What is the forbidden gap of SrMg3SiN4? It is 3.9 eV.

The accepted value for the forbidden gap of Si2Sb2Te5 is about 0.62 eV.